Yb0.45Fe0.13Co3.87Sb12.2 (Im-3, 3e+21 carriers per cm³, filled skutterudite, n-type, 300 K) | measured | Seebeck coefficient -74.4 μV/K
NiAl (β, approximate) | measured | Seebeck coefficient -5 μV/K
GaN (film, 6e+18 carriers per cm³, n-type, Si-doped, in the basal plane, 300 K) | measured | Seebeck coefficient -105 μV/K
CoSi | measured | Seebeck coefficient -70 μV/K
Ta (273 K) | measured | Seebeck coefficient -2.3 μV/K
PrSi | measured | Seebeck coefficient -6.5 μV/K
ZrB2 (298 K) | measured | Seebeck coefficient -1.2 μV/K
BiCuSeO (undoped, p-type, approximate; low-temperature carrier density about 1e18 per cm3, 923 K) | measured | Seebeck coefficient 425 μV/K
Bi2(Te0.60Se0.40)3 (film, 1.1e+19 carriers per cm³, n-type, 298 K) | measured | Seebeck coefficient -234 μV/K
Ba (100 K) | measured | Seebeck coefficient -4 μV/K
Hf (older Pb reference scale, 80 K) | measured | Seebeck coefficient 0 μV/K
Mo2.2Ru0.8Sb7 (298 K) | measured | Seebeck coefficient 62 μV/K
W2B5 | measured | Seebeck coefficient -6.6 μV/K
Al (300 K) | measured | Seebeck coefficient -1.5 μV/K
Bi8.9Sb30.2Te60.9 (film, 1.9e+20 carriers per cm³, as-deposited at room temperature, nanocrystalline) | measured | Seebeck coefficient 66.1 μV/K
W (273 K) | measured | Seebeck coefficient 0.56 μV/K